Reported measurements

AgSbSe2 by measurement -> Debye temperature 175 K
Cu (bulk value) by measurement -> Debye temperature 322 K
Si (value at 0 K) by measurement -> Debye temperature 658 K
Al (effective bulk value, high-energy LEED limit, diffraction) by measurement -> Debye temperature 370 K
Tm (elastic, 298 K) by measurement -> Debye temperature 191 K
Ti by measurement -> Debye temperature 412 K
YBa2Cu3O7 (low-temperature limit; optimal oxygen content, O7-δ, calorimetric) by measurement -> Debye temperature 430 K
Se (amorphous, calorimetric) by measurement -> Debye temperature 123 K
V3Ga0.9Sn0.1 (beta-W, Debye fit to 119Sn thermal shift; differs from recoil-free-fraction value) by measurement -> Debye temperature 350 K
Re (low temperature) by measurement -> Debye temperature 416 K
B (4.2 K) by measurement -> Debye temperature 1480 K
TmTe (Fm-3m, NaCl structure, elastic) by measurement -> Debye temperature 193 K
Fe (α, calorimetric) by measurement -> Debye temperature 477 K
Hg (solid, from specific heat at half the Dulong-Petit value, calorimetric) by measurement -> Debye temperature 100 K
KCl (from low-temperature heat capacity, calorimetric) by measurement -> Debye temperature 230 K
K (resistivity) by measurement -> Debye temperature 114 K